Experimental results

composition	unit cell (experimental)
SnS1.2Se0.8 (P-3m1, CdI2 type (C6))	a = 3.706 Å, c = 6.019 Å
Ba3BaSb2O9 (P63/mmc, 6H perovskite)	a = 6.181 Å, c = 15.99 Å
Mn2Hg5 (tetragonal)	a = 9.74 Å, c = 3 Å
La(BO2)3 (α, monoclinic)	a = 7.956 Å, b = 8.161 Å, c = 6.499 Å
CoSb2 (arsenopyrite type)	a = 6.505 Å, b = 6.383 Å, c = 6.541 Å
PuU (zeta, cubic, may be tetragonal)	a = 10.664 Å
TbTiO3 (orthorhombic)	a = 5.388 Å, b = 5.648 Å, c = 7.676 Å
SiC (P63mc, 4H, may contain about 1 at% Al)	a = 3.08 Å